[measured] Ce2(SeO4)3 (orthorhombic): density = 4.5 g/cm³
[measured] SnO2 (cassiterite): density = 7 g/cm³
[measured] Na2Hg3Si2S8 (tetragonal, calculated from cell): density = 4.7 g/cm³
[measured] Na2B4O7(H2O)10 (borax, 293 to 298 K): density = 1.7 g/cm³
[measured] HoN (Fm-3m, NaCl type): density = 10 g/cm³
[measured] CaHAsO4(H2O)2 (pharmacolite): density = 2.7 g/cm³
[measured] CaMnSiO4 (Pnma, glaucochroite (olivine), measured directly, natural mineral): density = 3.4 g/cm³
[measured] ZrO2 (monoclinic): density = 5.7 g/cm³
[measured] Hg (rhombohedral): density = 14 g/cm³
[measured] FeAsS (arsenopyrite, approximate specific gravity of mineral): density = 6 g/cm³
[measured] PCl5 (293 K): density = 2.1 g/cm³
[measured] SiO2 (α-quartz, given as specific gravity): density = 2.7 g/cm³
[measured] Np (β, tetragonal, 586 K): density = 19 g/cm³
[measured] SiO2 (C2/c, coesite, X-ray density): density = 2.9 g/cm³
[measured] Si3N4 (ceramic, indicative value, varies with processing and porosity): density = 3.2 g/cm³
[measured] GaP (F-43m, zincblende, directly measured): density = 4.1 g/cm³
[measured] Ca3Cr2(SiO4)3 (Ia-3d, garnet): density = 3.8 g/cm³
[measured] SiC (theoretical (full) density): density = 3.2 g/cm³
[measured] Al2O3 (γ): density = 3.5 g/cm³
[measured] Eu (bcc, 293 K): density = 5.2 g/cm³
[measured] Al2O3 (R-3c, corundum): density = 4 g/cm³
[measured] MnCl2(H2O)2 (C2/m, 298 K): density = 2.3 g/cm³
[measured] SiO2 (amorphous, lechatelierite, 298 K): density = 2.2 g/cm³
[measured] Ag3CuS2 (I41/amd, jalpaite, X-ray density from cell): density = 6.8 g/cm³
[measured] Zn (printed as specific gravity): density = 7.1 g/cm³
[measured] Al2O3 (corundum): density = 4 g/cm³
[measured] Pb2(OH)2CrO4: density = 6.6 g/cm³
[measured] Gd2SiO5: density = 6.7 g/cm³
[measured] C (P63/mmc, α-graphite): density = 2.3 g/cm³
[measured] CaH2: density = 1.8 g/cm³
[measured] ZnCl2 (298 K): density = 2.9 g/cm³
[measured] Na2BeF4 (γ (orthorhombic)): density = 2.5 g/cm³